Experimental results

compound, source, unit cell
CaGa (CrB type), measured, "b = 11.935 Å, c = 4.196 Å"